formula & method & unit cell \\
\hline
IrSn1.5Te1.5 (skutterudite, pseudocubic cell) & experiment & a = 9.33 Å \\
TiO2 (I41/amd, powder, anatase, 295 K) & experiment & a = 3.78 Å, c = 9.53 Å \\
TlCd(NO2)3 (perovskite) & experiment & a = 5.34 Å \\
PdH0.015 (α, 1.5 at.% H in solid solution) & experiment & a = 3.89 Å \\
VS (P63/mmc, B8) & experiment & a = 3.35 Å, c = 5.8 Å \\
CdO (298 K) & experiment & a = 4.7 Å \\
CaMnO3 (powder, orthorhombic perovskite, 298 K) & experiment & a = 5.27 Å, b = 5.28 Å, c = 7.46 Å \\
CaNi2 (Fd-3m, MgCu2 type) & experiment & a = 7.24 Å \\
Ba2Nb5O9 (P4/mmm) & experiment & a = 4.17 Å, c = 12.24 Å \\
YbCO3 (aragonite) & experiment & a = 8.13 Å, b = 5.87 Å, c = 4.98 Å \\
Rb4Ge2S6 (monoclinic) & experiment & a = 13.43 Å, b = 6.9 Å, c = 11.15 Å \\
Cs3CoCl5 (I4/mcm) & experiment & a = 9.22 Å, c = 14.55 Å \\
S (β) & experiment & a = 10.93 Å, b = 10.86 Å, c = 10.79 Å \\
K2FeF5 (298 K) & experiment & b = 20.43 Å \\
K2S (Fm-3m, C1) & experiment & a = 7.39 Å \\
HfS2 & experiment & c = 5.85 Å \\
LaFeO3 (orthorhombic) & experiment & a = 5.56 Å \\
Li6CoO4 (P42/nmc) & experiment & a = 6.54 Å, c = 4.65 Å \\
Na2TiF6 (hexagonal) & experiment & a = 9.2 Å, c = 5.13 Å \\
Ta2C (L'3) & experiment & a = 3.1 Å, c = 4.94 Å \\
Co9S8 (Fm-3m, cubic) & experiment & a = 9.91 Å \\
ErNi0.6Ge1.4 (P6/mmm, AlB2 type) & experiment & a = 4.07 Å, c = 3.97 Å \\
Bi1.6Mn0.8Ti1.6O6.4 (Fd-3m, pyrochlore, 298 K) & experiment & a = 10.3 Å \\
Al(BH4)3 (α) & experiment & a = 21.92 Å, b = 5.99 Å, c = 21.79 Å \\